When Mg2SiO4 (Fd-3m, ringwoodite, adiabatic, hydrous with 2.30 wt% H2O) is measured, the bulk modulus is 165.8 GPa.